Experimental results

[experimental] ZnO (film, 1e+18 carriers per cm³, undoped, on sapphire, high-temperature annealed, approximate): electron mobility = 100 cm²/(V s)
[experimental] ZnO (film, 6.6e+20 carriers per cm³, Al-doped, sputtered at 30 W, Hall, 298 K): electron mobility = 17.3 cm²/(V s)
[experimental] GaN (film, 5e+16 carriers per cm³, n-type, unintentionally doped, approximate value, Hall, 300 K): electron mobility = 650 cm²/(V s)
[experimental] ZnO (5e+17 carriers per cm³, n-type, undoped, melt-grown, Hall, 296 K): electron mobility = 131.2 cm²/(V s)
[experimental] SiC (P63mc, 1e+17 carriers per cm³, 6H, 100 K): electron mobility = 1000 cm²/(V s)
[experimental] ZnS (F-43m, sphalerite): electron mobility = 110 cm²/(V s)
[experimental] Ga0.67Al0.33As (film, MBE, Si-doped, approximate value, Hall, 300 K): electron mobility = 250 cm²/(V s)
[experimental] ZnS (purest material available, drift, 300 K): electron mobility = 165 cm²/(V s)